Experiment gives SiO2 (at 193.583 nm, α, crystalline, along c) a refractive index of 1.6734.